Laboratory data

Experiment gives Cs4BiSbBr12 (tetragonal, distorted K2PtCl6 type, 294 K) a unit cell of a = 7.7 Å, c = 11.03 Å.